Measured properties

Q: What thermal conductivity has been measured for Bi2S3 (undoped bulk)?
A: 0.8 W/(m K).